## Mg(UO2)2(PO4)2(H2O)10 (I4/mmm, saléeite)
Experimental results
density: 3.3 g/cm³